formula, source, Young's modulus [GPa]
ZnO, experimental, 123
"SiC (ceramic, spark plasma sintered with B and C additives, bulk density 3.18 g/cm3)", experimental, 510